Values from experiment

[experimental] CdS (film, clamped (constant strain), along c): static permittivity = 9.5
[experimental] CaO (Fm-3m, NaCl type): static permittivity = 12
[experimental] Ta2O5 (film, sputtered at room temperature, 200-300 nm thick): static permittivity = 29
[experimental] ZnO (point group 6mm, along c): static permittivity = 11